Experimental results

## Mn5(OH)4(VO4)2 (reppiaite, canted antiferromagnetic order)
Experimental results
Néel temperature: 57 K

## EuSe (Fm-3m, NaCl type)
Experimental results
Néel temperature: 4.6 K

## Ca1.7Bi0.3MnO4
Experimental results
Néel temperature: 104 K

## (NH4)2FeCl5(H2O)
Experimental results
Néel temperature: 7.2 K

## YbMnO3 (hexagonal, Mn3+ moment ordering)
Experimental results
Néel temperature: 87 K

## DyCo2Ge2
Experimental results
Néel temperature: 14 K

## MnN (θ, tetragonally distorted rocksalt, approximate, nitrogen-deficient sample)
Experimental results
Néel temperature: 650 K

## MnSi
Experimental results
Néel temperature: 29 K

## LuCrO3 (orthorhombic perovskite)
Experimental results
Néel temperature: 112 K

## Nb2Mn4O9 (P-3c1, trigonal)
Experimental results
Néel temperature: 110 K

## DyIr2Si2 (I4/mmm, ThCr2Si2 type)
Experimental results
Néel temperature: 40 K

## Fe0.67Co0.33Cl2(H2O)2
Experimental results
Néel temperature: 15 K

## FePS3 (steepest rise of parallel component)
Experimental results
Néel temperature: 121 K

## Fe0.60Mn2.36Pt1.04
Experimental results
Néel temperature: 425 K

## MnUO4 (Imma, orthorhombic Ibmm, approximate)
Experimental results
Néel temperature: 44 K

## Sr2FeO3
Experimental results
Néel temperature: 179 K

## Sr2NdMn2O7 (n=2 Ruddlesden-Popper, nominal composition, sample contains two similar n=2 phases)
Experimental results
Néel temperature: 137 K

## Ru2CrGe (Heusler)
Experimental results
Néel temperature: 13 K

## CsMn0.993Cu0.007Cl3(H2O)2
Experimental results
Néel temperature: 4.8 K

## NpC (Fm-3m, ferromagnetic below 200 K)
Experimental results
Néel temperature: 310 K

## La2CuO4 (distorted K2NiF4 type)
Experimental results
Néel temperature: 317 K

## CeGa2 (hexagonal, ferromagnetic below 8.2 K)
Experimental results
Néel temperature: 11 K

## Cr0.970Ru0.030
Experimental results
Néel temperature: 557 K

## LaMnO3 (paramagnetic to canted antiferromagnetic)
Experimental results
Néel temperature: 140 K

## MnBr2(H2O)4 (approximate, zero field)
Experimental results
Néel temperature: 2.2 K

## Ca2FeCoO5 (Pbcm, brownmillerite)
Experimental results
Néel temperature: 580 K

## Cr0.606Co0.452Sb
Experimental results
Néel temperature: 450 K

## MnGeO3 (Pbca, powder, orthopyroxene)
Experimental results
Néel temperature: 11 K

## Fe2O3 (α)
Experimental results
Néel temperature: 945 K

## CuSO4(H2O)5 (triclinic)
Experimental results
Néel temperature: 0.029 K

## K2FeCl5(H2O) (Pnma)
Experimental results
Néel temperature: 14 K

## Fe4SiO5(OH)4 (cronstedtite)
Experimental results
Néel temperature: 12 K